composition	bond length (experimental) [Å]
Cr2F5 (shortest bond at the Cr(II) site, for Cr-F)	2
As (grey, for As-As)	2.5
ErBa2Cu3O6.99 (Pmmm, orthorhombic, Ba-O(4), O site partially occupied, for Ba-O)	2.9
Ba3Cu2O4Cl2 (Pmma, Cu1 site, for Cu-O, 293 K)	2
LiI (Fm-3m, rocksalt, for Li-I, 293 K)	3
MgS (Fm-3m, rock salt, for Mg-S, 298 K)	2.6
CsUF6 (R-3, KOsF6 type, for U-F)	2.1
ZnCl2 (approximate, same in α, β and γ forms, for Zn-Cl)	2.3
UAl8Fe4 (I4/mmm, ThMn12 type, for Fe-Al)	2.5
YbC2 (for C-C)	1.3
Pd (for Pd-Pd)	2.8
Sc3CoC4 (for Co-C)	2.1
NbCl4 (within Nb pairs, for Nb-Nb)	3.1
(XeF4)(SbF5)2 (shortest Xe-F in the XeF3+ cation, for Xe-F)	1.8
RhSi (P213, FeSi type, for Rh-Si)	2.4
Na2UO4 (β, shortest bond, in uranyl group, for U-O)	1.9
YMnO3 (hexagonal, equatorial Mn-O3, for Mn-O, 298 K)	2.1
Nd0.5Ca0.5MnO3 (short in-plane bond, charge-ordered state, for Mn-O, along [-110], 10 K)	1.9
AlAs (F-43m, zinc blende, for Al-As)	2.4
LiAlSiO4 (β-eucryptite, average apparent distance, for Al-O, 803 K)	1.7
Mo (Im-3m, bcc, for Mo-Mo)	2.7
Re (hcp, average of the two near-neighbour distances, for Re-Re, 298 K)	2.7
N2 (P213, α, for N-N)	1.1
Bi2O3 (α, 3 short bonds, five-coordinate Bi site, for Bi-O)	2.2
Th2N2Te (I4/mmm, U2N2Sb type, for Th-Te)	3.5
CsBi4Te6 (shortest Bi-Te bond, for Bi-Te)	3
AgBiSe2 (low-temperature hP12, Bi(2)-Se(2), shortest Bi-Se, for Bi-Se)	3
(NH4)4Mo2(NCS)8(H2O)6 (second of two independent dimers, for Mo-Mo)	2.2
K3IO (for K-O)	2.6
Rb2MnCl4 (I4/mmm, K2NiF4 type, longer of two Mn-Cl distances, for Mn-Cl)	2.5
KTeO3(OH) (terminal Te-O, for Te-O)	1.9
Pt (Fm-3m, fcc, for Pt-Pt, 1200 K)	2.8